Q: What unit cell has been measured for PuOBr (tetragonal)?
A: a = 4.022 Å, c = 7.571 Å.

Task: give the experimental result for LaMn0.8Na0.2O3 (powder, pseudocubic cell).
Answer: unit cell a = 3.916 Å